Measured properties

## Fe2P (P-62m, Fe2P type)
Measured results
melting point: 1643 K

## Ga (β, metastable phase)
Measured results
melting point: 256.9 K

## Mn2SiO4 (tephroite)
Measured results
melting point: 1618 K

## GeO2 (listed as liquidus temperature)
Measured results
melting point: 1388 K

## BeI2
Measured results
melting point: 743.15 K

## MnTe2 (cubic)
Measured results
melting point: 1010 K

## Sb (rhombohedral)
Measured results
melting point: 903.5 K

## Ti
Measured results
melting point: 1930 K

## CoSb0.98
Measured results
melting point: 1475 K

## K (Im-3m, bcc)
Measured results
melting point: 336.8 K

## BeO (hexagonal)
Measured results
melting point: 2725 K

## NdBr3
Measured results
melting point: 955.15 K

## TaC (cubic)
Measured results
melting point: 4152 K

## TiNi (approximate, near-equiatomic alloy)
Measured results
melting point: 1573 K

## Ca3Si2O7 (incongruent)
Measured results
melting point: 1740 K

## C2N2
Measured results
melting point: 245 K

## Ti0.65V0.35 (congruent minimum, composition approximate)
Measured results
melting point: 1877 K

## Ca3Al2O6 (incongruent)
Measured results
melting point: 1814 K

## Na2TiO3 (SOL-B)
Measured results
melting point: 1303 K

## CrSi2 (two alternative values given)
Measured results
melting point: 1748 K

## GeS
Measured results
melting point: 938 K

## Al65Cu20Fe15 (icosahedral quasicrystal)
Measured results
melting point: 1163 K

## ZnSnAs2 (I-42d, chalcopyrite)
Measured results
melting point: 1048 K

## S2F2 (S=SF2 isomer)
Measured results
melting point: 108 K

## Na2TeO3
Measured results
melting point: 983 K

## O2 (β-F2 type)
Measured results
melting point: 54.8 K

## Na4SiO4 (incongruent)
Measured results
melting point: 1393 K

## FeS (I)
Measured results
melting point: 1468 K

## V (bcc)
Measured results
melting point: 2202 K

## O2 (solid)
Measured results
melting point: 54.8 K

## MgAg (bcc)
Measured results
melting point: 1094 K

## BN (hexagonal (alpha))
Measured results
melting point: 3000 K